## InAs
Measured results
spin-orbit splitting of the valence band: 0.39 eV